Experiment gives Al2SiO4F2 (at 589 nm, topaz, natural crystal, least principal value) a refractive index of 1.6155.